Laboratory data

Measurements on Ba8.00Ga15.97Cu0.014Sn30.02 (I-43m, 1.8e+20 carriers per cm³, type-VIII clathrate, p-type, Hall, 300 K) yield a hole mobility of 2.73 cm²/(V s).

Measurements on InSb (F-43m, zincblende, 298 K) yield a hole mobility of 1100 cm²/(V s).

By experiment, one obtains for Ge (Fd-3m, diamond, undoped, low field, 298 K) a hole mobility of 1900 cm²/(V s).

By experiment, one obtains for GaN (P63mc, wurtzite, Mg-doped, high hole concentration) a hole mobility of 2 cm²/(V s).

Measurements on PbSe (listed as (light) hole mobility, 298 K) yield a hole mobility of 1500 cm²/(V s).

Measurements on Cu2HgSnSe4 (p-type) yield a hole mobility of 333 cm²/(V s).

Measurements on Ge (low-doping limit or highest achieved, 300 K) yield a hole mobility of 1800 cm²/(V s).

By experiment, one obtains for SnTe a hole mobility of 500 cm²/(V s).